- Sc2Se3 (powder, pseudo-cubic subcell): unit cell (measured) a = 5.42 Å
- Fe3GaAs (P63/mmc, powder, InNi2 (B8_2) type): unit cell (measured) a = 4.02 Å, c = 5.03 Å
- Ca3ZrNiGe3O12 (Ia-3d, garnet): unit cell (measured) a = 12.5 Å
- Cs2CuCl0.8Br3.2 (orthorhombic): unit cell (measured) a = 10.158 Å, b = 7.92 Å, c = 12.963 Å
- Bi0.94Sm0.06Fe0.98Mn0.02O3 (film, Pnma, nominal composition, coexisting with R3c phase): unit cell (measured) a = 5.56 Å, b = 16.06 Å, c = 11.28 Å
- LuGaCoO4 (R-3m, (1,1)-type): unit cell (measured) c = 25.2 Å
- Mg6Cr2CO3(OH)16(H2O)4 (barbertonite): unit cell (measured) a = 6.17 Å, c = 15.52 Å
- MnBe2 (hexagonal): unit cell (measured) a = 4.24 Å, c = 6.924 Å
- Cu1.08Fe0.92S2 (I-42d, powder, chalcopyrite, natural mineral sample): unit cell (measured) a = 5.278 Å, c = 10.402 Å
- RbMnCl3 (P63/mmc, powder, hexagonal, hexagonal BaTiO3 type): unit cell (measured) c = 17.815 Å
- CaB6 (Pm-3m, CaB6 type): unit cell (measured) a = 4.153 Å
- Zn(HSeO3)2(H2O)2 (monoclinic): unit cell (measured) a = 7.155 Å, b = 8.434 Å, c = 6.888 Å
- C2.25FH0.09 (first-stage, hexagonal, average interlayer distance, after heating at 140 C in vacuum): unit cell (measured) c = 5.92 Å
- YbSi2 (P6/mmm, AlB2 type, nominal composition, probably Si-deficient, along c): unit cell (measured) c = 4.1 Å
- TaTe4 (tetragonal): unit cell (measured) a = 6.514 Å, c = 6.81 Å
- Gd2S3 (α): unit cell (measured) a = 7.338 Å